Values from experiment

- Cs2TbO3 (Cs2PbO3 type): Curie-Weiss temperature (experimental) -64 K